formula, source, resistivity [μΩ cm]
"WSi2 (film, typical value for silicide formed by annealing at 900-1100 C)", experimental, 31
Mg (673 K), experimental, 12.1
NbGe2 (77 K), experimental, 31
Cr3C2 (orthorhombic), experimental, 75